H2O (ice, approximate value, 263 to 273 K) | measured | thermal conductivity 2 W/(m K)
Ti2AlC (lattice part, Wiedemann-Franz electronic part subtracted, 298 K) | measured | thermal conductivity 12.5 W/(m K)
Mo (293 K) | measured | thermal conductivity 146.7 W/(m K)
Be2C (cubic) | measured | thermal conductivity 20.9 W/(m K)
KCl (sylvine, 373 K) | measured | thermal conductivity 4.94 W/(m K)
Pu0.934Ga0.066 (δ, 853 K) | measured | thermal conductivity 22.82 W/(m K)
Au (293 to 373 K) | measured | thermal conductivity 297 W/(m K)
Si (300 K) | measured | thermal conductivity 140 W/(m K)
Al2O3 (hexagonal) | measured | thermal conductivity 30.1 W/(m K)
SiO2 (polycrystal, quartz, 298 K) | measured | thermal conductivity 7.1 W/(m K)
Cu (commercially pure, annealed or cold-worked) | measured | thermal conductivity 395.8 W/(m K)
La1.8Sr0.2CuO4 (along c, 300 K) | measured | thermal conductivity 2 W/(m K)
Al2O3 (ceramic, α, 99.5% alumina, commercial sintered ceramic, 1273 K) | measured | thermal conductivity 6 W/(m K)
HfC (approximate value, 1073 K) | measured | thermal conductivity 30 W/(m K)
Nb2Be17 (polycrystal, 1700 K) | measured | thermal conductivity 33.7 W/(m K)
Na0.04Ca0.96Al1.96Si2.04O8 (polycrystal, plagioclase, 298 K) | measured | thermal conductivity 1.68 W/(m K)